Reported measurements

As measured, Fe (polycrystal, commercial ingot, 99.95 wt% Fe) is found to have a saturation magnetisation of 2.14 T.
Fe0.78Al0.22 (bcc, about 12 wt% Al, saturation induction, 298 K) was studied experimentally, and its saturation magnetisation equals 1.45 T.
As measured, Li0.5Fe2.5O4 (298 K) is found to have a saturation magnetisation of 0.355 T.
As measured, Li0.5Fe2.5O4 (spinel) is found to have a saturation magnetisation of 0.43 T.